Values from experiment

In the laboratory, PdCl2(SCl2)2 shows a unit cell of a = 4.339 Å, b = 6.821 Å, c = 8.174 Å.
In the laboratory, CdDy6Si2S14 (hexagonal) shows a unit cell of a = 9.831 Å, c = 5.605 Å.
In the laboratory, Ga4Ni3 (Ia-3d, Ga4Ni3 type) shows a unit cell of a = 11.411 Å.
According to lab measurements, ZrO2 (monoclinic) has a unit cell of a = 5.156 Å, b = 5.191 Å, c = 5.304 Å.